{"formula": "Eu (spiral along cube axis)", "source": "measured", "magnetic order": "antiferromagnetic"}
{"formula": "NdCo2Si2", "source": "measured", "magnetic order": "antiferromagnetic"}
{"formula": "Tb4La (R-3m)", "source": "measured", "magnetic order": "antiferromagnetic"}
{"formula": "U(Sn0.3Pb0.7)3", "source": "measured", "magnetic order": "antiferromagnetic"}
{"formula": "Ba2MgReO6 (Fm-3m, double perovskite)", "source": "measured", "magnetic order": "ferromagnetic"}
{"formula": "UPt2Ge2 (P4/nmm, CaBe2Ge2 type)", "source": "measured", "magnetic order": "antiferromagnetic"}
{"formula": "CeRu2(Si0.82Ge0.18)2", "source": "measured", "magnetic order": "antiferromagnetic"}
{"formula": "LuFeO3 (Pnma, canted, weak ferromagnetism)", "source": "measured", "magnetic order": "antiferromagnetic"}
{"formula": "Mn3ZnN (4.2 K)", "source": "measured", "magnetic order": "antiferromagnetic"}
{"formula": "HoMnO3 (hexagonal, noncollinear 120° Mn spin structure)", "source": "measured", "magnetic order": "antiferromagnetic"}
{"formula": "ErNiBC (LuNiBC type, collinear, along c)", "source": "measured", "magnetic order": "ferromagnetic"}
{"formula": "PrNiO3 (perovskite)", "source": "measured", "magnetic order": "antiferromagnetic"}
{"formula": "BaFe2Se3 (block-type)", "source": "measured", "magnetic order": "antiferromagnetic"}
{"formula": "Au2MnAl", "source": "measured", "magnetic order": "ferromagnetic"}
{"formula": "CrAs (F-43m, film, zincblende, MBE film on GaAs (001), ferromagnetic at room temperature)", "source": "measured", "magnetic order": "ferromagnetic"}
{"formula": "Sc2FeRuRh4B2", "source": "measured", "magnetic order": "ferromagnetic"}
{"formula": "FeOOH (α (goethite))", "source": "measured", "magnetic order": "antiferromagnetic"}
{"formula": "Bi0.8Sr0.2FeO2.9 (ceramic, 298 K)", "source": "measured", "magnetic order": "antiferromagnetic"}
{"formula": "Ru2MnGa (L21)", "source": "measured", "magnetic order": "antiferromagnetic"}
{"formula": "GdMo6S8 (Chevrel phase, rhombohedral)", "source": "measured", "magnetic order": "antiferromagnetic"}
{"formula": "YbNi3Al9 (ErNi3Al9 type)", "source": "measured", "magnetic order": "antiferromagnetic"}
{"formula": "ErPd2Ge (Pnma, Fe3C type)", "source": "measured", "magnetic order": "antiferromagnetic"}
{"formula": "FeCrWO6 (P42/mnm)", "source": "measured", "magnetic order": "antiferromagnetic"}
{"formula": "MgCr2O4 (inferred from negative Curie-Weiss temperature)", "source": "measured", "magnetic order": "antiferromagnetic"}
{"formula": "BaFeO2F (15R)", "source": "measured", "magnetic order": "antiferromagnetic"}
{"formula": "Mn3O4", "source": "measured", "magnetic order": "ferrimagnetic"}
{"formula": "NiS (hexagonal, NiAs-related)", "source": "measured", "magnetic order": "antiferromagnetic"}
{"formula": "USb (Fm-3m, NaCl type)", "source": "measured", "magnetic order": "antiferromagnetic"}
{"formula": "CoCl2 (CdCl2 type)", "source": "measured", "magnetic order": "antiferromagnetic"}
{"formula": "La2CuO4", "source": "measured", "magnetic order": "antiferromagnetic"}
{"formula": "UCo2Si2 (I4/mmm, ThCr2Si2 type)", "source": "measured", "magnetic order": "antiferromagnetic"}
{"formula": "NiO (fcc ordering of the second kind)", "source": "measured", "magnetic order": "antiferromagnetic"}